The band gap is 3.2 eV for Sr2MnGe2OS6 and 1.6 eV for Tl4GeSe4.